Experimental results

Task: give the experimental result for Tc2O7.
Answer: heat of fusion 47.48 kJ/mol

Q: What heat of fusion has been measured for SiO2 (α-quartz)?
A: 8.51 kJ/mol.

Q: What heat of fusion has been measured for TlCl?
A: 15.56 kJ/mol.

Task: give the experimental result for PbSiO3.
Answer: heat of fusion 26.02 kJ/mol

Q: What heat of fusion has been measured for Ni3Sn2?
A: 120 kJ/mol.

Task: give the experimental result for Fe2SiO4 (fayalite, incongruent melting at 1490 K).
Answer: heat of fusion 89.3 kJ/mol

Task: give the experimental result for K2CO3.
Answer: heat of fusion 27.37 kJ/mol

Q: What heat of fusion has been measured for TiO2 (P42/mnm, rutile)?
A: 64.85 kJ/mol.

Q: What heat of fusion has been measured for Na2O2?
A: 24.5 kJ/mol.

Task: give the experimental result for H2O (ice).
Answer: heat of fusion 5.98 kJ/mol

Q: What heat of fusion has been measured for Na2O (Fm-3m, C1 type)?
A: 46.9 kJ/mol.

Q: What heat of fusion has been measured for O2 (gamma, triple point)?
A: 0.44 kJ/mol.

Q: What heat of fusion has been measured for TiBr4 (Pa-3, D1_1)?
A: 13.4 kJ/mol.

Q: What heat of fusion has been measured for BaO?
A: 57.77 kJ/mol.

Q: What heat of fusion has been measured for Pb?
A: 5.11 kJ/mol.

Q: What heat of fusion has been measured for Ni (Fm-3m, fcc)?
A: 17.61 kJ/mol.